[measured] CoV1.5Al0.5O4 (Fd-3m, polycrystal, spinel): unit cell = a = 8.332 Å
[measured] Ge (298 K): unit cell = a = 5.658 Å
[measured] NpBi (Fm-3m, NaCl type): unit cell = a = 6.37 Å
[measured] KO2 (tI6): unit cell = a = 5.7 Å
[measured] Ca2Cu(OH)4(B(OH)4)2 (henmilite): unit cell = a = 5.762 Å, b = 7.977 Å, c = 5.649 Å
[measured] Li2CO3 (monoclinic): unit cell = a = 8.359 Å, b = 4.972 Å, c = 6.197 Å
[measured] BaTiSi3O9 (P-6c2, benitoite): unit cell = a = 6.641 Å, c = 9.76 Å
[measured] CdPb6TeO10 (orthorhombic): unit cell = a = 9.121 Å, b = 11.567 Å, c = 11.311 Å
[measured] BaAl2Si2O8 (celsian): unit cell = a = 8.622 Å, b = 13.078 Å, c = 14.411 Å
[measured] LaCoO3 (perovskite): unit cell = a = 3.824 Å
[measured] CuSeO3(H2O)2 (clinochalcomenite): unit cell = a = 8.177 Å, b = 8.611 Å, c = 6.29 Å
[measured] Fe0.980S (pyrrhotite, defect niccolite, hexagonal): unit cell = a = 3.446 Å, c = 5.848 Å
[measured] Ca2MgSi2O7 (akermanite, melilite type): unit cell = a = 7.843 Å, c = 5.01 Å
[measured] FeAl2(PO4)2(OH)2(H2O)7 (vauxite): unit cell = a = 9.09 Å, b = 11.57 Å, c = 6.15 Å
[measured] YbH2.7 (β (cubic, fluorite-derived), 300 K): unit cell = a = 5.178 Å
[measured] Mn3Si (Im-3m, cubic): unit cell = a = 2.85 Å
[measured] InN (P63mc, wurtzite): unit cell = a = 3.544 Å, c = 5.718 Å
[measured] PdSi (MnP type): unit cell = a = 5.617 Å, b = 3.391 Å, c = 6.153 Å
[measured] CsNb3O8 (R-3m, rhombohedral R-3m): unit cell = c = 42.83 Å
[measured] Fe2O3 (Ia-3, film, β, bixbyite): unit cell = a = 9.393 Å
[measured] Ti0.984C0.016 (P63/mmc, α, 298 K): unit cell = a = 2.955 Å
[measured] Al(OH)3 (gibbsite): unit cell = a = 9.719 Å, b = 5.071 Å, c = 8.641 Å
[measured] YB66 (Fm-3c, cubic): unit cell = a = 23.44 Å
[measured] Bi2.2Sr2Ca0.8Cu2O8 (orthorhombic, oxygen content 8+delta): unit cell = a = 5.414 Å, b = 5.418 Å, c = 30.89 Å